Values from experiment

Measurements on Pb4Sb6S13 (robinsonite, I2/m setting) yield a unit cell of a = 23.698 Å, b = 3.98 Å, c = 24.466 Å.

By experiment, one obtains for H2O (ice, 273 K) a unit cell of a = 4.524 Å, c = 7.369 Å.

By experiment, one obtains for La2FeSi3 (P6/mmm, AlB2 type) a unit cell of a = 4.049 Å, c = 4.101 Å.

Measurements on Ba(Er0.5Pa0.5)O3 ((NH4)3FeF6 type ordered perovskite) yield a unit cell of a = 8.716 Å.

By experiment, one obtains for Fe (Im-3m, δ, bcc) a unit cell of a = 2.93 Å.

By experiment, one obtains for AgFe3(SO4)2(OH)6 (R-3m, alunite type) a unit cell of c = 16.43 Å.

By experiment, one obtains for FeB (FeB type) a unit cell of a = 5.506 Å, b = 2.952 Å, c = 4.061 Å.

Measurements on Zn2Cu(AsO4)2 (stranskiite) yield a unit cell of a = 5.07 Å, c = 5.28 Å.

By experiment, one obtains for Mg2La (Fd-3m, C15) a unit cell of a = 8.73 Å.

Measurements on YSi2 yield a unit cell of a = 4.04 Å.

Measurements on KMn8O16 (cryptomelane) yield a unit cell of a = 9.956 Å, b = 2.871 Å, c = 9.706 Å.

Measurements on Ni3Sn (P63/mmc, D0_19, below 900 C form) yield a unit cell of a = 5.28 Å, c = 4.23 Å.

Measurements on PtAs2 (Pa-3, sperrylite, pyrite type) yield a unit cell of a = 5.94 Å.

Measurements on NiBr2(H2O)6 (monoclinic) yield a unit cell of a = 6.83 Å, b = 7.18 Å, c = 11.63 Å.

By experiment, one obtains for Mn2Li2P6O18(H2O)10 a unit cell of a = 7.286 Å, b = 9.761 Å, c = 10.026 Å.

By experiment, one obtains for Ni48Mn39In12Si1 (Pm-3m, polycrystal, B2, as-spun ribbon, 298 K) a unit cell of a = 2.994 Å.

By experiment, one obtains for HgTl8 (A2, approximate composition) a unit cell of a = 3.82 Å.

By experiment, one obtains for Sr2NaNb5O15 (tungsten bronze, pseudo-tetragonal cell) a unit cell of a = 12.356 Å, b = 12.356 Å, c = 3.898 Å.

By experiment, one obtains for SmBaSrCu3O6.9 (tetragonal, oxygen content approximate) a unit cell of a = 3.851 Å.

By experiment, one obtains for LaVO3 (tetragonal) a unit cell of a = 5.535 Å, c = 7.83 Å.

Measurements on Na9K3Fe(SO4)6(OH)3(H2O)9 yield a unit cell of a = 10.86 Å, c = 24.87 Å.

By experiment, one obtains for GdFeO3 (distorted perovskite) a unit cell of a = 5.346 Å, b = 5.616 Å, c = 7.668 Å.

Measurements on U2N2P (P-3m1, hexagonal La2O3 type) yield a unit cell of c = 6.556 Å.

Measurements on CuI (F-43m, marshite) yield a unit cell of a = 6.059 Å.